Experimental results

compound	density (lab-measured) [g/cm³]
Mg3(PO4)2(H2O)8 (C2/c, bobierrite, calculated from X-ray cell)	2.133
Ti (polycrystal, commercial purity, ASTM grade 1)	4.51
Ba3MgTa2O9 (P-3m1, 1:2 ordered hexagonal perovskite, theoretical density from lattice parameters)	7.636
K2Al2Si4O12	2.47
S (P2, fibrous sulfur, crystal density)	2.06
ThB4	8.44
CaCO3 (R-3c, calcite, specific gravity of matching liquid)	2.71
CaFe3O(Si2O7)(OH) (P21/c, ilvaite, monoclinic, calculated from X-ray cell)	4.05
Bi2(MoO4)3	5.95
Y3Al5O12	4.6
KNiF3 (perovskite)	3.99
CaV6O16(H2O)9 (metahewettite)	2.51
Al12(SO4)5(OH)26(H2O)20 (zaherite, from X-ray cell)	2.006
ZnAl2Te4 (I-4)	4.9
Rh (listed as specific gravity)	12.5
Sb2O3 (β)	5.76